Values from experiment

Experiments find that CdTe (to NaCl (B1) structure) has a transition pressure of 36 kbar.
Experiment gives MnSe (Fm-3m, α, rock-salt (B1), to B8 (NiAs type)) a transition pressure of 90 kbar.
Experiments find that Fe (Im-3m, α, bcc, to hexagonal ε-Fe, approximate value) has a transition pressure of 100 kbar.
Experiment gives RbFeCl3 (2H, to 9R, 973 K) a transition pressure of 15 kbar.